Reported measurements

As measured, Nb (for Ti, 1898 to 2348 K) is found to have an activation energy of diffusion of 370 kJ/mol.